Laboratory data

TiN (film, 2p3/2, for Ti) | measured | core-level binding energy 454.85 eV
ZnO (P63mc, film, wurtzite, F 1s, substitutional F dopant, 0.7 at.% F, for F) | measured | core-level binding energy 684.6 eV
Ba (3s1/2, for Ba) | measured | core-level binding energy 1293 eV
Er (3d3/2 (M4), relative to Fermi level, for Er) | measured | core-level binding energy 1456 eV
La0.8Sr0.2MnO3 (perovskite, 2p3/2, as-prepared electrode surface, for Mn) | measured | core-level binding energy 641.4 eV
WO3 (powder, monoclinic, 4f7/2, W6+ component, annealed in pure H2, slightly reduced surface, for W) | measured | core-level binding energy 35.4 eV
Sc (2s, relative to Fermi level, for Sc) | measured | core-level binding energy 498 eV
SnO (Sn 3d5/2, for Sn) | measured | core-level binding energy 485.9 eV